## Si (n-type Si, with Pt2Si)
Experimental results
Schottky barrier for electrons: 0.78 eV

## GaAs (n-type, NH4OH:H2O2:H2O etched (residual oxide 8-10 A), as-deposited contact, with Ni)
Experimental results
Schottky barrier for electrons: 0.77 eV

## CdTe ((001) face, n-type, laterally homogeneous, image-force lowering not corrected, with Au)
Experimental results
Schottky barrier for electrons: 0.83 eV

## CdTe (n-type, with Au)
Experimental results
Schottky barrier for electrons: 0.789 eV

## SiC (P63mc, 6e+15 carriers per cm³, 4H, n-type, with Pt)
Experimental results
Schottky barrier for electrons: 1.31 eV

## GaAs ((-1-1-1) face, n-type, chemically etched surface, with Ni, 300 K)
Experimental results
Schottky barrier for electrons: 0.81 eV

## Al0.48In0.52As (2.4e+16 carriers per cm³, n-type, with Al)
Experimental results
Schottky barrier for electrons: 0.617 eV

## Si (n-type, CoSi2 formed by annealing Ti73Co27 on Si at 800-850 C, ideality 1.06, with CoSi2)
Experimental results
Schottky barrier for electrons: 0.64 eV

## Si (n-type; average where reported values spread, with Ir, 300 K)
Experimental results
Schottky barrier for electrons: 0.77 eV

## ZnO (vacuum cleaved, with Cu, 300 K)
Experimental results
Schottky barrier for electrons: 0.45 eV

## GaN (film, n-type, MBE-grown, ideality factor 1.7-2.0, with Pt)
Experimental results
Schottky barrier for electrons: 1 eV

## ZnO (film, nitrogen-doped layer, with Au)
Experimental results
Schottky barrier for electrons: 0.66 eV